| compound | linear thermal expansion coefficient [10⁻⁶/K], measured |
|---|---|
| HfC (Fm-3m, B1) | 6.59 |
| Co (10 K) | 0.035 |